Reported measurements

When EuC2 (for Eu) is measured, the effective paramagnetic moment is 8 μB.

When TbS (for Tb) is measured, the effective paramagnetic moment is 9.6 μB.

When LiMnF4 (sample not quite pure, for Mn) is measured, the effective paramagnetic moment is 4.7 μB.

Researchers measured Pt0.99939Co0.00061 (dilute Co impurity, Curie-Weiss fit after subtracting Pt host, for Co, 1.5 to 50 K) and found that its effective paramagnetic moment is 5.7 μB.